As measured, Yb0.88Fe4Sb12 (filled skutterudite) is found to have a Curie temperature of 17 K.
MnNiSi (Pnma, TiNiSi type) was studied experimentally, and its Curie temperature equals 615 K.
Tb (P63/mmc, hcp, ferromagnetic to antiferromagnetic transition) was studied experimentally, and its Curie temperature equals 221 K.
As measured, Ni50Mn28Ga22 (polycrystal, nominal composition, on cooling, austenite phase) is found to have a Curie temperature of 350 K.
As measured, La0.6Bi0.1Sr0.3MnO3 is found to have a Curie temperature of 334 K.
As measured, BaFe12O19 (magnetoplumbite) is found to have a Curie temperature of 720 K.
U(Fe0.7Co0.3)2 (polycrystal, Laves phase) was studied experimentally, and its Curie temperature equals 24 K.
La0.7Ca0.3MnO3 (film, approximate, onset in 10 kOe, film on MgO(100)) was studied experimentally, and its Curie temperature equals 230 K.
As measured, Gd5Si4 (orthorhombic Gd5Si4 type) is found to have a Curie temperature of 335 K.
Gd (hcp) was studied experimentally, and its Curie temperature equals 289 K.
As measured, Co2MnGe0.75Ga0.25 is found to have a Curie temperature of 895 K.
As measured, Dy3Al2 (approximate) is found to have a Curie temperature of 105 K.
As measured, Ni3Mn (Pm-3m, L1_2) is found to have a Curie temperature of 750 K.
NdCoAsO (Co sublattice; becomes antiferromagnetic below 14 K) was studied experimentally, and its Curie temperature equals 69 K.
As measured, Co1.5Cr(CN)6(H2O)7.5 (hydrated, ferromagnetically coupled) is found to have a Curie temperature of 25 K.
As measured, Fe82B18 (amorphous, film, electroless-plated) is found to have a Curie temperature of 613 K.